Experiment gives W (polycrystal) a mean surface energy of 2.65 J/m².
Experiment gives Au (surface tension of solid, 1273 K) a mean surface energy of 1.4 J/m².
Experiments find that Al (crystal-vapor, generally at elevated temperature) has a mean surface energy of 0.98 J/m².
Experiments find that Pb (fcc, best value, extrapolated to 0 K, 0 K) has a mean surface energy of 0.61 J/m².
Experiments find that Ga (293 K) has a mean surface energy of 0.77 J/m².
Experiments find that Ag has a mean surface energy of 1.086 J/m².
Experiment gives SiO2 (amorphous, surface enthalpy, dried precipitated silica gel, 296 K) a mean surface energy of 0.259 J/m².
Experiments find that W has a mean surface energy of 2.9 J/m².
Experiment gives Pb (557 to 589 K) a mean surface energy of 0.56 J/m².
Experiments find that Al has a mean surface energy of 0.98 J/m².
Experiment gives Cu (solid-vapor interface) a mean surface energy of 1.65 J/m².
Experiment gives Cu (in equilibrium with own vapor, 1320 K) a mean surface energy of 1.67 J/m².